compound & method & density [g/cm³] \\
\hline
BaCr2O4 (orthorhombic) & experiment & 4.9 \\
Al6Si2O13 (mullite, theoretical density) & experiment & 3.22 \\
K2Hg3Ge2Se8 (orthorhombic, X-ray density) & experiment & 5.659 \\
Ag0.93Cu1.07S (hexagonal (II), 373 K) & experiment & 6.316 \\
Al2O3 (corundum, 298 K) & experiment & 3.982 \\
Tb2O3 (monoclinic) & experiment & 8.561 \\
K2Co(SeO4)2(H2O)6 (monoclinic) & experiment & 2.514 \\
GaN (F-43m, zinc blende, 300 K) & experiment & 6.02 \\
RbClO3 (given as specific gravity) & experiment & 3.19 \\
K2Ca(SO4)2(H2O) (syngenite) & experiment & 2.597 \\
NaI(H2O)2 (triclinic) & experiment & 2.448 \\
LiSrAlF6 (P-31c, lightly Cr-doped) & experiment & 3.45 \\
MgSO4(H2O)7 (epsomite, specific gravity) & experiment & 1.7 \\
Mg65Cu25Gd10 (amorphous) & experiment & 3.794 \\
Al2O3 (amorphous, film, as-deposited by electron-beam evaporation) & experiment & 3.1 \\
WO2 (δ, theoretical (fully dense) density) & experiment & 10.82 \\